Measured properties

## CdNd2Se4 (I-43d, Th3P4 type)
Experimental results
unit cell: a = 8.9 Å

## Rb2MnF4 (tetragonal)
Experimental results
unit cell: a = 4.25 Å, c = 13.92 Å

## RhTe2 (P-3m1, CdI2 type, high-temperature form, quenched from 1200 C)
Experimental results
unit cell: a = 3.92 Å, c = 5.41 Å

## SrSe (Fm-3m, NaCl type)
Experimental results
unit cell: a = 6.23 Å

## Ag3Pb2Sb3S8 (diaphorite, monoclinic, alternative axis setting)
Experimental results
unit cell: b = 17.914 Å

## SrRb2P2O7
Experimental results
unit cell: a = 10.27 Å, b = 5.867 Å, c = 14.413 Å

## LuF3 (orthorhombic)
Experimental results
unit cell: a = 6.181 Å, b = 6.731 Å, c = 4.446 Å

## LiNH2BH3 (powder, 298 K)
Experimental results
unit cell: a = 7.113 Å, b = 13.949 Å, c = 5.15 Å

## Zn(OH)1.4(CrO4)0.3 (P-3m1, C6 type)
Experimental results
unit cell: a = 3.15 Å, c = 7.1 Å

## Ag3AsO4 (P-43n, H2_1 type, 380 K)
Experimental results
unit cell: a = 6.142 Å

## Na4P2O7
Experimental results
unit cell: a = 9.367 Å, b = 5.39 Å, c = 13.48 Å

## Tl2Ge2Se5 (monoclinic)
Experimental results
unit cell: a = 15.602 Å, b = 15.549 Å, c = 9.052 Å

## Co(ClO4)2 (R-3m)
Experimental results
unit cell: a = 4.818 Å, c = 21.8 Å

## TaS2 (R-3m, γ, C19 type)
Experimental results
unit cell: a = 3.32 Å

## NiZn (β, cP2)
Experimental results
unit cell: a = 2.92 Å

## Eu2Si2O7 (powder, orthorhombic P212121)
Experimental results
unit cell: a = 5.374 Å, b = 12.82 Å, c = 8.65 Å